## Pb0.5Ba0.5Nb2O6 (ceramic)
Experimental results
static permittivity: 1205

## KTaO3 (ceramic, low-temperature maximum, at 10 kHz, 88% dense, initial K/Ta = 1.02 to 1.05)
Experimental results
static permittivity: 4000

## GaAs (298 K)
Experimental results
static permittivity: 12.5

## LiNbO3 (constant stress, in the basal plane)
Experimental results
static permittivity: 84.6

## BeO (ceramic, 99.5% pure)
Experimental results
static permittivity: 6.6

## MgAl2O4 (Fd-3m, spinel)
Experimental results
static permittivity: 9.19

## BeO (ceramic, 773 K)
Experimental results
static permittivity: 6.9

## Sr0.61Ba0.39Nb2O6
Experimental results
static permittivity: 880

## Ag0.2In1.8Te2.8 (298 K)
Experimental results
static permittivity: 16.7

## BaTiO3 (ceramic, 96% dense, 6 um grains, 303 K)
Experimental results
static permittivity: 2947

## SiO2 (quartz, at 33 MHz, along c)
Experimental results
static permittivity: 4.27

## NH4H2PO4 (ADP, 45 degree Z cut, along c)
Experimental results
static permittivity: 14